Pb3BiTl(SiO4)(PO4)2 (apatite) by measurement -> unit cell a = 9.78 Å, c = 7.34 Å
NH4NO3 (nitrammite) by measurement -> unit cell a = 5.757 Å, b = 5.451 Å, c = 4.935 Å
KEuS2 (R-3m, NaFeO2 type) by measurement -> unit cell a = 4.093 Å, c = 21.85 Å
NiS2 (vaesite) by measurement -> unit cell a = 5.668 Å